SiO2 (quartz, 15 K) was studied experimentally, and its thermal conductivity equals 1000 W/(m K).

Pb (smoothed fit to data, 200 K) was studied experimentally, and its thermal conductivity equals 36.66 W/(m K).

Y3Al5O12 (299 K) was studied experimentally, and its thermal conductivity equals 11.2 W/(m K).

Ni (99.98% pure, 811 K) was studied experimentally, and its thermal conductivity equals 61.4 W/(m K).

BiCuSeO (polycrystal, lattice part, undoped, 923 K) was studied experimentally, and its thermal conductivity equals 0.4 W/(m K).

BN (ceramic, cubic, polycrystalline ceramic, approximate, 298 K) was studied experimentally, and its thermal conductivity equals 800 W/(m K).

As measured, NaAlSi2O6 (jadeite, 298 K) is found to have a thermal conductivity of 5.611 W/(m K).

As measured, ZrC (ceramic, 2073 K) is found to have a thermal conductivity of 41.4 W/(m K).

Al (573 K) was studied experimentally, and its thermal conductivity equals 230.1 W/(m K).

NaCo2O4 (NaCl flux-grown, approximate) was studied experimentally, and its thermal conductivity equals 5 W/(m K).

As measured, InP (n-type, 2e16 cm-3 at 77 K, 300 K) is found to have a thermal conductivity of 70 W/(m K).

TiO2 (approximate value) was studied experimentally, and its thermal conductivity equals 9 W/(m K).

Fe (173 K) was studied experimentally, and its thermal conductivity equals 99 W/(m K).

Cu (typical value, 298 K) was studied experimentally, and its thermal conductivity equals 393.71 W/(m K).

As measured, AlN (ceramic, commercial substrate, grade A) is found to have a thermal conductivity of 70 W/(m K).

TaC (3003 K) was studied experimentally, and its thermal conductivity equals 36 W/(m K).

Ti (99.9% pure, 273.2 K) was studied experimentally, and its thermal conductivity equals 22 W/(m K).

As measured, LaSi2 (298 K) is found to have a thermal conductivity of 13 W/(m K).

Ga0.5Al0.5As (approximate value, 298 K) was studied experimentally, and its thermal conductivity equals 10 W/(m K).

W (bcc) was studied experimentally, and its thermal conductivity equals 168 W/(m K).

Si3N4 (ceramic, textured, beta-seeded, parallel to tape-casting direction) was studied experimentally, and its thermal conductivity equals 155 W/(m K).

As measured, TiN is found to have a thermal conductivity of 18 W/(m K).

As measured, CaF2 (273 K) is found to have a thermal conductivity of 11 W/(m K).

Y2O3 (373 K) was studied experimentally, and its thermal conductivity equals 14 W/(m K).

SiO2 (amorphous, fused silica, 600 K) was studied experimentally, and its thermal conductivity equals 1.75 W/(m K).

Be (polycrystal, extruded structural-grade beryllium) was studied experimentally, and its thermal conductivity equals 180 W/(m K).

As measured, NaCl (polycrystal, rock salt, rock salt pressed at 8,000 atm, 83 K) is found to have a thermal conductivity of 18 W/(m K).

CaO (ceramic, corrected to zero porosity, 873 K) was studied experimentally, and its thermal conductivity equals 8.292 W/(m K).

As measured, GdVO4 (2% Yb-doped, along c) is found to have a thermal conductivity of 8.1 W/(m K).

ZnGa2O4 (Fd-3m, spinel, 298 K) was studied experimentally, and its thermal conductivity equals 22.13 W/(m K).

As measured, SiO2 (amorphous, 298 K) is found to have a thermal conductivity of 1.42 W/(m K).

UN (Fm-3m, NaCl type) was studied experimentally, and its thermal conductivity equals 15.5 W/(m K).